Values from experiment

compound, source, diffusion prefactor D0 [cm²/s]
"TaC0.98 (for C, 2650 to 3200 K)", experimental, 3.9
"Si (above 1050 C, for Si)", experimental, 1500
"Pt (alloy initially 13.9 at% Cu, for Cu, 1314 to 1674 K)", experimental, 0.048
"Fe (polycrystal, α, for C, 889 to 1117 K)", experimental, 2.2
"Zr (β, bcc, low-temperature term of two-exponential fit, for Zr)", experimental, 8.5e-05
"Al0.10Fe0.90 (polycrystal, α, paramagnetic state, for Fe, 1156 to 1450 K)", experimental, 0.02
"Pb (dilute, for Pt)", experimental, 0.011
"Zn (for Ni, along c, 563 to 663 K)", experimental, 8.1